Experimental results

formula & method & size of the valence band offset [eV] \\
\hline
Al2O3 (film, ALD Al2O3, with Al0.25Ga0.75N) & experiment & 1.2 \\
GaP (with Ge) & experiment & 0.8 \\